Reported measurements

In the laboratory, Li3TiS3 shows a monoclinic angle β of 98 °.
In the laboratory, Cs8Sn10O4S20(H2O)13 (monoclinic) shows a monoclinic angle β of 92 °.